Values from experiment

compound	unit cell (experimental)
VPO4 (β-CrPO4 type)	a = 5.245 Å, b = 7.795 Å, c = 6.285 Å
Al2Si2O5(OH)4 (dickite)	a = 5.15 Å, b = 8.94 Å, c = 14.736 Å
K0.72Mg0.32Nb0.71As1.02O5 (powder, KTP type)	a = 11.036 Å, b = 13.467 Å, c = 6.655 Å
Sm2Fe17C2.2	a = 8.75 Å, c = 12.57 Å
Mn2La7Si6O23(OH)3 (R3c)	a = 10.88 Å, c = 38.5 Å
MoC (simple hexagonal, 298 K)	a = 2.898 Å, c = 2.809 Å
NdFe11TiC (I4/mmm, ThMn12 type)	a = 8.62 Å, c = 4.82 Å
CaCr0.5Re0.5O3 (orthorhombic perovskite)	a = 5.38 Å, b = 7.67 Å, c = 5.47 Å
Ba7.96Ga15.90Sn30.10 (I-43m, type-VIII clathrate, 300 K)	a = 11.603 Å
Li2CoSiO4 (γ_0, P2_1/n)	a = 6.274 Å, b = 10.685 Å, c = 5.016 Å
Rb8Th(MoO4)6 (monoclinic)	a = 10.725 Å, b = 6.018 Å, c = 8.123 Å
KH2PO4 (orthorhombic ferroelectric, 77 K)	a = 10.458 Å, b = 10.54 Å, c = 6.918 Å